By experiment, one obtains for ZnV2O6 (C2) a density of 4.38 g/cm³.
Measurements on CuFeS2 (chalcopyrite) yield a density of 4.09 g/cm³.
Measurements on Am2O3 yield a density of 11.77 g/cm³.
By experiment, one obtains for Zn (approximate value) a density of 7.14 g/cm³.
Measurements on Fe2O3 (R-3c, hematite, calculated from the measured unit cell) yield a density of 5.256 g/cm³.
Measurements on Cr3C2 (theoretical (fully dense)) yield a density of 6.68 g/cm³.
By experiment, one obtains for YbB2 (hexagonal, theoretical (X-ray) density) a density of 9.47 g/cm³.
Measurements on PbSO4 (Pnma, anglesite, calculated from X-ray cell) yield a density of 6.321 g/cm³.
Measurements on C (graphite, whisker) yield a density of 2.21 g/cm³.
By experiment, one obtains for Na2SeO4(H2O)10 (monoclinic) a density of 1.62 g/cm³.
Measurements on S (orthorhombic, 293 K) yield a density of 2.056 g/cm³.
By experiment, one obtains for Rh (cubic, listed as specific gravity) a density of 12.5 g/cm³.
By experiment, one obtains for AlN (film, hexagonal, pulsed laser-deposited film) a density of 3.235 g/cm³.
Measurements on WP yield a density of 12.3 g/cm³.
Measurements on V2C (hcp) yield a density of 5.665 g/cm³.
Measurements on ErSF (P63/mmc, hexagonal β) yield a density of 6.28 g/cm³.
By experiment, one obtains for BiB3O6 a density of 4.8969 g/cm³.
By experiment, one obtains for Rb7Bi3Cl16 (298 K) a density of 3.53 g/cm³.
Measurements on Sr (Fm-3m, FCC, 298 K) yield a density of 2.63 g/cm³.
Measurements on Ba5(PO4)3OH (P63/m, apatite, X-ray density) yield a density of 4.735 g/cm³.
By experiment, one obtains for Pb3(CO3)2(OH)2 (powder, typical pigment, from specific gravity) a density of 6.7 g/cm³.
Measurements on NaHS (rhombohedral) yield a density of 1.79 g/cm³.
By experiment, one obtains for NaNbO3 a density of 4.55 g/cm³.
Measurements on CaSO4 (α-anhydrite III) yield a density of 2.5 g/cm³.